Laboratory data

Task: give the experimental result for FeAl (Im-3m, powder, A2, mechanically alloyed, disordered).
Answer: unit cell a = 2.907 Å

Task: give the experimental result for Cu2ZnSiSe4 (wurtz-stannite, 300 K).
Answer: unit cell a = 7.833 Å, b = 6.726 Å, c = 6.45 Å

Task: give the experimental result for MoS2.
Answer: unit cell a = 3.2 Å

Q: What unit cell has been measured for Gd3GeO5(OH)3 (monoclinic, unique axis c)?
A: a = 5.51 Å, b = 6.011 Å, c = 10.277 Å.

Q: What unit cell has been measured for CO (P213, α, solid, below 61.5 K)?
A: a = 5.63 Å.

Q: What unit cell has been measured for Ti (P6/mmm, ω)?
A: a = 4.63 Å, c = 2.81 Å.

Q: What unit cell has been measured for SiO2 (P6322, β-tridymite (intermediate))?
A: a = 5.01 Å.

Task: give the experimental result for IRh4Sb12 (Im-3, filled skutterudite, iodine forced into RhSb3 at 12 GPa, 850 C).
Answer: unit cell a = 9.291 Å

Task: give the experimental result for Ba3UO6 ((pseudo-)cubic, pseudo-cubic cell).
Answer: unit cell a = 8.89 Å

Task: give the experimental result for La1.875Sr0.125CuO4 (tetragonal).
Answer: unit cell a = 3.778 Å, c = 13.216 Å

Q: What unit cell has been measured for Ta32O9 (cubic)?
A: a = 13.4 Å.

Q: What unit cell has been measured for Ag7.3Al7.2Si28.8O72(H2O)18 (heulandite)?
A: a = 17.736 Å, b = 18.104 Å, c = 7.447 Å.